Laboratory data

[lab-measured] TiO2 (rutile): elastic constant C44 = 124 GPa
[lab-measured] CsFe(SO4)2(H2O)12 (alum): elastic constant C44 = 8.4 GPa
[lab-measured] Si (598 K): elastic constant C44 = 77 GPa
[lab-measured] H2O (hexagonal ice, 268 K): elastic constant C44 = 3.2 GPa
[lab-measured] KI (Fm-3m, NaCl structure, adiabatic, 298 K): elastic constant C44 = 3.7 GPa
[lab-measured] Al2O3 (trigonal, 298 K): elastic constant C44 = 146 GPa
[lab-measured] BaF2 (cubic, 293 K): elastic constant C44 = 26 GPa
[lab-measured] Be (P63/mmc, hcp α, 99.1% pure, 373 K): elastic constant C44 = 152 GPa
[lab-measured] TaC (Fm-3m, B1): elastic constant C44 = 190 GPa
[lab-measured] Tl (hexagonal, 298 K): elastic constant C44 = 7.3 GPa
[lab-measured] O2 (γ, 54 K): elastic constant C44 = 0.28 GPa
[lab-measured] Bi (298 K): elastic constant C44 = 11 GPa
[lab-measured] Si: elastic constant C44 = 80 GPa
[lab-measured] Al70.4Pd21.2Mn8.4 (quasicrystal): elastic constant C44 = 64 GPa
[lab-measured] Mg (P63/mmc, hcp, 298 K): elastic constant C44 = 17 GPa
[lab-measured] Pb (293 K): elastic constant C44 = 14 GPa